In the laboratory, UO2SeO4 (298.15 K) shows a formation enthalpy of -1539.3 kJ/mol. In the laboratory, As (γ, yellow, 298 K) shows a formation enthalpy of 15 kJ/mol. According to lab measurements, PaCl4 (298 K) has a formation enthalpy of -1043.1 kJ/mol. According to lab measurements, NaCl (halite, 298.15 K) has a formation enthalpy of -411.26 kJ/mol. According to lab measurements, CoSe2 (298.15 K) has a formation enthalpy of -118.4 kJ/mol. According to lab measurements, Pr(NO3)3(H2O)6 (hexahydrate) has a formation enthalpy of -3080 kJ/mol. According to lab measurements, AgSnSe2 (298 K) has a formation enthalpy of -145 kJ/mol. According to lab measurements, Ca2Al2Si3O10(OH)2 (prehnite, 298.15 K) has a formation enthalpy of -6193.6 kJ/mol. In the laboratory, Ni0.1Pt0.9 (298 K) shows a formation enthalpy of -3.188 kJ/mol. According to lab measurements, CuH (standard heat of formation, 298 K) has a formation enthalpy of 21 kJ/mol. In the laboratory, LiBH4 (orthorhombic) shows a formation enthalpy of -191 kJ/mol. According to lab measurements, GeI4 (298 K) has a formation enthalpy of -141.8 kJ/mol. According to lab measurements, LiPb (β-brass type, 298 K) has a formation enthalpy of -61.2 kJ/mol. According to lab measurements, CaSiO3 (β-wollastonite, 298 K) has a formation enthalpy of -1636 kJ/mol. According to lab measurements, CuSeO3(H2O)2 (298.15 K) has a formation enthalpy of -998.6 kJ/mol. According to lab measurements, MgS (niningerite, 298.15 K) has a formation enthalpy of -348 kJ/mol.